## SnO2 (approximate value)
Measured results
band gap: 3.6 eV